AlP (Eg = 2.45 eV) is a semiconductor.

CeRu4P12 (Eg = 0.08 eV) is a narrow-gap material.